[measured] Fe3(SO4)4(H2O)14 (P-1, roemerite, Fe(2)-O(1), Fe3+ site, sulphate oxygen, for Fe-O): bond length = 1.945 Å
[measured] TiO2 (P42/mnm, rutile, mean over coordination polyhedron, for Ti-O): bond length = 1.959 Å
[measured] SrSe (Fm-3m, NaCl type, for Sr-Se): bond length = 3.12 Å
[measured] ZrTe3 (P21/m, ZrSe3 type, monoclinic, shortest metal-anion distance, for Zr-Te): bond length = 2.771 Å
[measured] P (beta-P4 (white), for P-P): bond length = 2.204 Å
[measured] Zr70Ni10Pt20 (amorphous, for Pt-Pt): bond length = 3.33 Å
[measured] TmP5O14 (C2/c, monoclinic II, mean over coordination polyhedron, for Tm-O): bond length = 2.319 Å
[measured] Mg(ClO2)2(H2O)6 (P42mc, shortest, Mg-O(4), for Mg-O): bond length = 1.961 Å